Values from experiment

formula & method & unit cell \\
\hline
NH4Sc(SO4)2 (P321, powder, trigonal, anhydrous alum type) & experiment & c = 8.28 Å \\
MnYb2S4 (Fd-3m, spinel) & experiment & a = 10.95 Å \\
Cr7C3 (P31c, hexagonal) & experiment & a = 14.01 Å, c = 4.53 Å \\
Hg3Se2Cl2 (cubic) & experiment & a = 9.06 Å \\
NbSi2 (hcp) & experiment & a = 4.8 Å, c = 6.59 Å \\
Lu2.04S3 (powder, Sc2S3 type, composition from refined occupancies, mixed-phase powder) & experiment & a = 10.77 Å, b = 7.71 Å, c = 22.87 Å \\
Ga2Se3 (α, cubic) & experiment & a = 5.44 Å \\
Li3PO4 (lithiophosphate, synthetic) & experiment & a = 6.12 Å, b = 5.23 Å, c = 4.85 Å \\
KCeF4 (Fm-3m, α, cubic) & experiment & a = 5.89 Å \\
K2PbBrGa7S12 (orthorhombic) & experiment & a = 7.24 Å, b = 10.55 Å, c = 14.63 Å \\
Ni0.8Fe0.2 (fcc, low temperature, about 100-124 K) & experiment & a = 3.54 Å \\
LuGaMnO4 (R-3m, (1,1)-type) & experiment & a = 3.43 Å \\
AlO(OH) (boehmite, gamma, 299 K) & experiment & a = 12.23 Å, b = 3.7 Å, c = 2.87 Å \\
Cu26Ta2Ge6S32 (cubic, as-prepared) & experiment & a = 10.65 Å \\
AgSbF6 (Ia-3, KSbF6 type, cubic) & experiment & a = 9.85 Å \\
CaP (tetragonal) & experiment & a = 5.93 Å, c = 7.94 Å \\
NpCo2 (Fd-3m, cubic Laves phase (MgCu2 type)) & experiment & a = 7.04 Å \\
Sn4Au & experiment & b = 6.47 Å \\
NiFe2O4 (Fd-3m, spinel, inverse spinel) & experiment & a = 8.35 Å \\
Nd(Co0.89Fe0.11)9Si2 (I41/amd, polycrystal, BaCd11-derived tetragonal, along a) & experiment & a = 9.82 Å \\
Na3C60 (powder, fcc) & experiment & a = 14.18 Å \\
KBiS2 (Fm-3m, rock-salt) & experiment & a = 6 Å \\
CuGe2P3 (F-43m, E1, F-43m) & experiment & a = 5.37 Å \\
Ta4Fe2N (Fd-3m, eta (filled Ti2Ni type)) & experiment & a = 11.3 Å \\
Ta (bcc, bulk) & experiment & a = 3.3 Å \\
Mn7SiO12 (braunite) & experiment & c = 18.68 Å \\
YNi4Au (F-43m, powder, MgSnCu4 type) & experiment & a = 7.06 Å \\
Rb2MnCl4 (I4/mmm, powder, K2NiF4 type) & experiment & a = 5.05 Å \\
BaCo2Fe16O27 (P63/mmc, W-type hexagonal ferrite) & experiment & a = 5.9 Å, c = 32.91 Å \\
EuBa2Cu3O7 (orthorhombic 123) & experiment & b = 3.9 Å \\
YMnO3 (hexagonal, 298 K) & experiment & a = 6.14 Å, c = 11.41 Å \\
MoBe2 (P63/mmc, MgZn2 type) & experiment & a = 4.44 Å, c = 7.36 Å \\